Laboratory data

HoMnO3 (P63cm, hexagonal, Mn spins) | experimental | magnetic order antiferromagnetic
Er0.15Dy0.85 (planar ferromagnet) | experimental | magnetic order ferromagnetic
ErFe4B | experimental | magnetic order ferrimagnetic
Ga0.94Mn0.06As (film, not co-doped, low-temperature MBE) | experimental | magnetic order ferromagnetic
DyBa2Cu3O7 (rare-earth sublattice, superconducting, slightly oxygen-deficient) | experimental | magnetic order antiferromagnetic
MnBi2Te4 (layered tetradymite-type, septuple layers, bulk, A-type, out-of-plane easy axis) | experimental | magnetic order antiferromagnetic
SrFe2As2 (ThCr2Si2 type) | experimental | magnetic order antiferromagnetic
NiBr2(H2O)6 | experimental | magnetic order antiferromagnetic
NiO (type II) | experimental | magnetic order antiferromagnetic
Fe3Al (ordered compound) | experimental | magnetic order ferromagnetic
MnSO4(H2O) (1.6 K) | experimental | magnetic order antiferromagnetic
GdTe2 (tetragonal) | experimental | magnetic order antiferromagnetic
CeAuBi2 | experimental | magnetic order antiferromagnetic
CrSBr (exfoliated bilayer flake, interlayer AF of FM layers) | experimental | magnetic order antiferromagnetic
La2CuO4 (G-type, undoped) | experimental | magnetic order antiferromagnetic
Fe3C (cementite, DO11) | experimental | magnetic order ferromagnetic
FeRh (superlattice, becomes ferromagnetic near room temperature) | experimental | magnetic order antiferromagnetic
CuCr2Se3Br (Fd-3m, spinel) | experimental | magnetic order ferromagnetic
LuVO3 (orthorhombic) | experimental | magnetic order antiferromagnetic
CrBr3 (hexagonal layer) | experimental | magnetic order ferromagnetic
Co2NbSn (low-temperature phase) | experimental | magnetic order ferromagnetic
BaMn0.99Co0.01F4 (spins along a axis) | experimental | magnetic order antiferromagnetic
Fe2O3 (α, canted, weak spontaneous magnetisation below Néel temperature) | experimental | magnetic order antiferromagnetic
CeRuSn2.85 (Pm-3n, polycrystal, Pr3Rh4Sn13 type, inferred from bulk magnetic data, nominal composition) | experimental | magnetic order antiferromagnetic